Values from experiment

Task: give the experimental result for Mg3Si4O10(OH)2 (1s, for O).
Answer: core-level binding energy 532.8 eV

Task: give the experimental result for SiO2 (amorphous, film, Si 2p, approximate, thin thermal oxide on 4H-SiC(0001), for Si).
Answer: core-level binding energy 104.5 eV

Q: What core-level binding energy has been measured for Cs (Im-3m, (110) face, bcc, 5p, bulk component, for Cs)?
A: 11.83 eV.

Q: What core-level binding energy has been measured for Ce (5p3/2, for Ce)?
A: 17.5 eV.

Task: give the experimental result for ZnS (F-43m, sphalerite, 2p3/2, for Zn).
Answer: core-level binding energy 1022 eV

Q: What core-level binding energy has been measured for Zn (3p, for Zn)?
A: 90 eV.

Task: give the experimental result for Si (2p, relative to valence band top, for Si).
Answer: core-level binding energy 98.4 eV

Q: What core-level binding energy has been measured for LaCrO3 (3d3/2 main line, relative to vacuum, for La)?
A: 858.6 eV.

Task: give the experimental result for BaTiO3 (film, 3d3/2, sol-gel film annealed at 80 C, hexagonal nanocrystals in amorphous phase, for Ba).
Answer: core-level binding energy 794.22 eV

Task: give the experimental result for Nb2O5 (amorphous, Nb 3d doublet, lower-energy peak (3d5/2), for Nb).
Answer: core-level binding energy 207.1 eV

Q: What core-level binding energy has been measured for Cu0.1Pd0.9 (3d3/2, for Pd)?
A: 340.3 eV.

Task: give the experimental result for RbI (4p, relative to vacuum, charging corrected, for Rb).
Answer: core-level binding energy 18.8 eV

Q: What core-level binding energy has been measured for Sm (4d, unsplit, for Sm)?
A: 130 eV.

Q: What core-level binding energy has been measured for Cr(OH)3 (Cr 2p3/2, for Cr)?
A: 577.2 eV.

Q: What core-level binding energy has been measured for CrBr3 (2p3/2, for Cr)?
A: 576.4 eV.

Task: give the experimental result for ZrC (film, 3d5/2, ZrC component in Zr-C coating with 63 at.% C, for Zr, 298 K).
Answer: core-level binding energy 180.3 eV

Q: What core-level binding energy has been measured for Pb (4d3/2, for Pb)?
A: 434.5 eV.

Q: What core-level binding energy has been measured for CoGa2O4 (O 1s, for O)?
A: 531.3 eV.

Task: give the experimental result for Ba (4s, for Ba).
Answer: core-level binding energy 253 eV

Q: What core-level binding energy has been measured for SrF2 (4s, for Sr)?
A: 38 eV.

Task: give the experimental result for CaO (film, 1s, for O).
Answer: core-level binding energy 528.8 eV

Q: What core-level binding energy has been measured for Zn (3d5/2, for Zn)?
A: 10.1 eV.

Q: What core-level binding energy has been measured for WO3 (film, monoclinic, W 4f7/2, nanosheet film decorated with Au nanoparticles, for W)?
A: 35.7 eV.

Task: give the experimental result for Mo (2p3/2, for Mo).
Answer: core-level binding energy 2520 eV